Measured properties

SnO2 (P42/mnm, cassiterite, adiabatic) by measurement -> pressure derivative of the bulk modulus 5.5
Ta (isothermal) by measurement -> pressure derivative of the bulk modulus 3.6
NaCl (298 K) by measurement -> pressure derivative of the bulk modulus 5.3
Au (isothermal, zero pressure) by measurement -> pressure derivative of the bulk modulus 6.56
Zn by measurement -> pressure derivative of the bulk modulus 4.4
CaSiO3 (Pm-3m, cubic perovskite, isothermal, 300 K) by measurement -> pressure derivative of the bulk modulus 3.9
KI (8-coordinate, high-pressure phase) by measurement -> pressure derivative of the bulk modulus 4.3
Ar (solid) by measurement -> pressure derivative of the bulk modulus 7.8
FeO (cubic, adiabatic, linear fit below 4.7 GPa, nonstoichiometric wüstite) by measurement -> pressure derivative of the bulk modulus 6.1
MgO (Fm-3m, rock salt, isothermal modulus, 300 K) by measurement -> pressure derivative of the bulk modulus 3.87
Mg2SiO4 (Pnma, olivine, isothermal modulus, Hill average, 298 K) by measurement -> pressure derivative of the bulk modulus 4.9
Ne (solid, extrapolated from 4.7-110 GPa data) by measurement -> pressure derivative of the bulk modulus 9.23